Reported measurements

formula, source, Schottky barrier for electrons [eV]
"GaAs ((110) face, n-type, CE surface, with Au, 300 K)", experimental, 0.94